Laboratory data

[experimental] HfO2 (film, with InGaZnO4, InGaZnO4's edge is higher): size of the valence band offset = 0.48 eV
[experimental] GaN (listed as GaN/AlN, c-sapphire substrate, with AlN): size of the valence band offset = 0.6 eV
[experimental] Ga0.51In0.49P (ordered GaInP, with GaAs, 298 K): size of the valence band offset = 0.4 eV
[experimental] GaN (cubic, with GaAs, GaAs's edge is higher): size of the valence band offset = 1.84 eV